compound	cohesive energy (measured) [kJ/mol]
Ge (standard enthalpy of atomization)	372
Pb (atomization enthalpy at 0 K, 0 K)	196
V (standard enthalpy of atomization at 298 K, 298 K)	514
B (enthalpy of atomisation)	560
Tc (standard enthalpy of atomisation at 298 K, 298 K)	677
Os (atomisation enthalpy at 298 K, from standard state, 298 K)	787
Be (standard enthalpy of atomization)	324
K (atomization enthalpy at 25 C, 298 K)	89